Reported measurements

As measured, YClH0.69 (R-3m, ZrBr type) is found to have a unit cell of a = 3.752 Å, c = 27.516 Å.